Reported measurements

SiO2 (amorphous, film, 10 nm film, 1 s voltage pulse) by measurement -> breakdown field 15 MV/cm
ZrO2 (film) by measurement -> breakdown field 3.8 MV/cm
Al2O3 (ceramic, commercial substrate grade) by measurement -> breakdown field 0.12 MV/cm
SiO2 (amorphous, fused quartz, 298 K) by measurement -> breakdown field 0.08 MV/cm
Al6Si2O13 (mullite, typical dielectric strength of material) by measurement -> breakdown field 0.078 MV/cm
Al2O3 (film, sputtered, self-healing breakdown) by measurement -> breakdown field 5 MV/cm
SiC (P63mc, 3e+16 carriers per cm³, 4H, n-type, donor density 3e16 cm-3, along c, 298 K) by measurement -> breakdown field 2.8 MV/cm
RbCl (along [100], 298 K) by measurement -> breakdown field 0.83 MV/cm
KI (average of several sources, depends on thickness and test geometry, 298 K) by measurement -> breakdown field 0.5 MV/cm
KI (rms optical field, 30 ps laser pulses, bulk) by measurement -> breakdown field 5.87 MV/cm
Ta2O5 (film, gaseously anodized) by measurement -> breakdown field 1.6 MV/cm
TiO2 (static field, 298 K) by measurement -> breakdown field 0.06 MV/cm